Values from experiment

| formula | unit cell, experimental |
|---|---|
| Mn1.08Bi (quenched high-temperature phase (QHTP), orthorhombic, quenched, metastable) | a = 4.344 Å, b = 7.505 Å, c = 5.959 Å |